Consider NbBr₅, which has a bandgap of 2.0 eV. Take the bandgap of CsBr to be 7.3 eV.